KAl2(AlSi3O10)(OH)2 (powder, 1M muscovite, synthetic, from 060 spacing, partially ordered, 293 K) by measurement -> unit cell b = 9 Å
BaAl(PO4)(OH)F (curetonite) by measurement -> unit cell a = 6.977 Å, b = 12.564 Å, c = 5.223 Å
(NH4)2BeF4 (orthorhombic, 298 K) by measurement -> unit cell b = 10.39 Å, c = 5.89 Å
Na2.72K0.28LaSi6O15(H2O)2.25 by measurement -> unit cell a = 7.422 Å, b = 31.039 Å, c = 7.196 Å
BN (P63mc, wurtzite, 300 K) by measurement -> unit cell a = 2.55 Å
TiZn3 (cubic) by measurement -> unit cell a = 3.94 Å
SrPbO3 (powder, orthorhombic perovskite) by measurement -> unit cell a = 5.854 Å, b = 5.95 Å, c = 8.318 Å
NbN (film, hcp, sputtered film containing both fcc and hcp NbN) by measurement -> unit cell a = 2.97 Å, c = 5.55 Å
GdIr2 (Fd-3m, C15 Cu2Mg type) by measurement -> unit cell a = 7.55 Å
Ni2MnGa (Fm-3m, L2_1 austenite) by measurement -> unit cell a = 5.82 Å
NaWO3 (Pm-3m, cubic) by measurement -> unit cell a = 3.85 Å
LaC2 (β, cubic, high-temperature phase, above 1750 C) by measurement -> unit cell a = 6 Å
PrNi2B2C (I4/mmm, 298 K) by measurement -> unit cell c = 10.036 Å
USnIr (P-62m, Fe2P type) by measurement -> unit cell a = 7.375 Å, c = 4.01 Å
Eu3Fe5O12 (Ia-3d, garnet, 298 K) by measurement -> unit cell a = 12.52 Å
Cs1.7Rb0.3CuBr4 (orthorhombic Pnma, nominal composition; EDX gives Cs1.78Rb0.22CuBr4, 298 K) by measurement -> unit cell a = 10.127 Å, b = 7.938 Å, c = 12.864 Å
TiH2 (fcc, made under electron beam, 1 Mrad/s) by measurement -> unit cell a = 4.461 Å
Nd1.1313Fe4B4 (298 K) by measurement -> unit cell a = 7.123 Å
TaMn2 (P63/mmc, MgZn2 type (C14)) by measurement -> unit cell a = 4.86 Å, c = 7.94 Å
Fe3CSn (fcc ordered ternary carbide) by measurement -> unit cell a = 3.85 Å
PbSm3Nb6Cl15O6 (powder, cubic) by measurement -> unit cell a = 14.061 Å
FeNb2O6 (powder, niobite type) by measurement -> unit cell a = 14.266 Å, b = 5.733 Å, c = 5.05 Å
NdFeO3 (powder, orthorhombic perovskite, 298 K) by measurement -> unit cell a = 5.467 Å
Ga2Se3 (I41/acd, β, ordered-vacancy zincblende type, tetragonal) by measurement -> unit cell a = 23.235 Å, c = 10.828 Å
Tl6Pb32As70S140 (enneasartorite) by measurement -> unit cell a = 37.612 Å, b = 7.878 Å, c = 20.071 Å
La (293 K) by measurement -> unit cell a = 3.77 Å, c = 12.16 Å
K2Ca5(SO4)6(H2O)1 (gorgeyite) by measurement -> unit cell c = 18.2 Å
Fe3NiN (perovskite) by measurement -> unit cell a = 3.79 Å
YOF (Fm-3m, β, fluorite structure, metastable phase) by measurement -> unit cell a = 5.363 Å
Pt3Zr (hexagonal) by measurement -> unit cell a = 5.633 Å, c = 9.21 Å
Pb7Sb8S19 (heteromorphite, monoclinic) by measurement -> unit cell b = 11.943 Å
BiFeO3 (polycrystal, hexagonal cell, Z = 3) by measurement -> unit cell a = 5.58 Å, c = 6.934 Å